Measured properties

composition, source, thermal conductivity [W/(m K)]
Al (99.98% purity), lab-measured, 232
"SiC (α (6H), along a, 300 K)", lab-measured, 450
"Ni (Fm-3m, fcc)", lab-measured, 91
"FeSi2 (Cmce, polycrystal, β, Co-doped, partly compensated with Al, n-type, 298 K)", lab-measured, 4.5